| composition | reflectance [%], experimental |
|---|---|
| AgPb3MnSb5S12 (at 580 nm, uchucchacuaite, R1, lower of two polarisations) | 33.5 |
| CuS (P63/mmc, at 600 nm, covellite, maximum) | 19 |
| FeS2 (Pa-3, at 650 nm, pyrite) | 54.3 |
| AgPb3MnSb5S12 (at 580 nm, uchucchacuaite, R2, higher of two polarisations) | 42.6 |